Values from experiment

Experiment gives YBa2Cu3O6.96 (Pmmm, powder, orthorhombic, Y-O3 bond, for Y-O, 120 K) a bond length of 2.379 Å.
Experiments find that Ru2Si3 (Pbcn, orthorhombic Ru2Ge3 type, shortest of several inequivalent distances, for Ru-Si) has a bond length of 2.319 Å.